Values from experiment

In the laboratory, C (Fd-3m, diamond, acceptor, for B) shows a defect level above the valence band of 372.5 meV.
In the laboratory, GaAs (acceptor, for Mg, 20 K) shows a defect level above the valence band of 28.7 meV.